Laboratory data

formula & method & superconducting temperature [K] \\
\hline
Hg (solid, isotopically enriched, mean atomic mass 199.5) & experiment & 4.185 \\
YBa2Cu3O7 (oxygen-deficient O7-δ) & experiment & 92 \\
Ga (Δ) & experiment & 7.85 \\
Nd1.85Ce0.15CuO4 (electron-doped) & experiment & 24 \\
Mo3Sb7 & experiment & 2.3 \\
YBa2Cu3O6.9 (oxygen content approximate) & experiment & 92 \\
Nb0.8Ti0.2N0.74C0.15 (Fm-3m, B1 (NaCl), onset; metal ratio nominal, N and C contents analysed) & experiment & 18 \\
Nb3Ge (Pm-3n, A15, onset, CVD, unirradiated, about 76 at% Nb) & experiment & 20.9 \\
YBa2Cu4O8 (Cmmm, 124, highest value for this oxide) & experiment & 80 \\
V3Ga0.1Sn0.9 (Pm-3n, A15) & experiment & 3.8 \\
SrBi3 & experiment & 5.5 \\
Nb (film, vapour-quenched disordered film, not bulk) & experiment & 6 \\
Ce3PtIn11 (P4/mmm) & experiment & 0.32 \\
NbN0.8 (tetragonal NbN) & experiment & 8.9 \\
SmRh4B4 & experiment & 2.72 \\
Rh0.1Zr0.9 & experiment & 9 \\